Ag (infinite dilution, for Sn) was studied experimentally, and its activation energy of diffusion equals 39.3 kcal/mol. As measured, Ni0.8323Mn0.1494Sn0.0183 (for Mn) is found to have an activation energy of diffusion of 70.85 kcal/mol. Al0.268Ni0.732 (polycrystal, for Ni, 1173 to 1573 K) was studied experimentally, and its activation energy of diffusion equals 71.73 kcal/mol. As measured, Zn0.9949Cu0.0051 (for Zn, in the basal plane) is found to have an activation energy of diffusion of 26 kcal/mol. As measured, CoFe (Pm-3m, polycrystal, CsCl, for Fe, 928 to 995 K) is found to have an activation energy of diffusion of 133 kcal/mol. Au0.66Ag0.34 (198Au tracer, for Au, 988 to 1274 K) was studied experimentally, and its activation energy of diffusion equals 44.51 kcal/mol. As measured, Al0.9077Zn0.0923 (polycrystal, for Zn, 633 to 848 K) is found to have an activation energy of diffusion of 27 kcal/mol. As measured, Nb (true diffusion coefficient, free of surface effects, for H, 273 to 573 K) is found to have an activation energy of diffusion of 2.445 kcal/mol. As measured, Ge (Fd-3m, diamond, for Ge) is found to have an activation energy of diffusion of 68.5 kcal/mol. As measured, Fe (polycrystal, α, paramagnetic, for Co, 1103 to 1161 K) is found to have an activation energy of diffusion of 62.3 kcal/mol. Cu (Fm-3m, fcc, for Hg) was studied experimentally, and its activation energy of diffusion equals 44 kcal/mol. Ni0.8981Cr0.1Mn0.0019 (for Cr, 1373 to 1533 K) was studied experimentally, and its activation energy of diffusion equals 66.5 kcal/mol. Al (chemical diffusion, dilute, for Na, 823 to 923 K) was studied experimentally, and its activation energy of diffusion equals 32 kcal/mol. Ni0.9514Ti0.0486 (polycrystal, for Ni, 1202 to 1501 K) was studied experimentally, and its activation energy of diffusion equals 67.5 kcal/mol. As measured, La (polycrystal, γ, for Ce, 1139 to 1170 K) is found to have an activation energy of diffusion of 25 kcal/mol. KAlSi3O8 (C2/m, orthoclase, natural Or94 grains, cylindrical diffusion model, for Na, along ac plane, 773 to 1073 K) was studied experimentally, and its activation energy of diffusion equals 52.7 kcal/mol. Cr0.2Ni0.8 (polycrystal, for Cr, 1373 to 1543 K) was studied experimentally, and its activation energy of diffusion equals 67.7 kcal/mol. As measured, SiO2 (amorphous, for N2, 973 to 1273 K) is found to have an activation energy of diffusion of 26 kcal/mol. Ti0.5V0.5 (polycrystal, for U, 1173 to 1673 K) was studied experimentally, and its activation energy of diffusion equals 56.3 kcal/mol. Mo (polycrystal, for Ta, 1973 to 2423 K) was studied experimentally, and its activation energy of diffusion equals 83 kcal/mol. Pb0.26Tl0.74 (for Tl, 479 to 594 K) was studied experimentally, and its activation energy of diffusion equals 23.86 kcal/mol. As measured, Zr (Im-3m, polycrystal, β, second of two Arrhenius terms, for Ce, 1153 to 1873 K) is found to have an activation energy of diffusion of 74.1 kcal/mol. As measured, U (polycrystal, gamma, for Fe, 1060 to 1263 K) is found to have an activation energy of diffusion of 12 kcal/mol. Cu0.52Zn0.48 (for Cu, 770 to 1090 K) was studied experimentally, and its activation energy of diffusion equals 22 kcal/mol. Pu (polycrystal, γ, for Pu, 484 to 564 K) was studied experimentally, and its activation energy of diffusion equals 28.3 kcal/mol. As measured, Ti0.832Cr0.168 (Im-3m, bcc, 18 wt% Cr, for Cr, 1198 to 1451 K) is found to have an activation energy of diffusion of 44.5 kcal/mol. As measured, W (Im-3m, bcc, for W) is found to have an activation energy of diffusion of 136 kcal/mol. Si (for Al, 1323 to 1673 K) was studied experimentally, and its activation energy of diffusion equals 77.4 kcal/mol. As measured, Fe (Fm-3m, γ (fcc), <20 wt% Mn, for Mn, 1223 to 1723 K) is found to have an activation energy of diffusion of 66 kcal/mol. Ti (polycrystal, β, Fe-55 tracer, for Fe, 1173 to 1523 K) was studied experimentally, and its activation energy of diffusion equals 31.6 kcal/mol. As measured, Ag0.9929Pb0.0071 (for Ag, 923 to 1123 K) is found to have an activation energy of diffusion of 44.7 kcal/mol. PbSe (Fm-3m, rock-salt, doped with 0.5 mol% Ag2Se, for Pb, 673 to 1073 K) was studied experimentally, and its activation energy of diffusion equals 12.7 kcal/mol.